Experimental results

Q: What melting point has been measured for LuB4 (tetragonal)?
A: 2550 °C.